Experimental results

[experimental] Mg3P2O8 (mean metal-anion distance, for Mg-O): bond length = 2.121 Å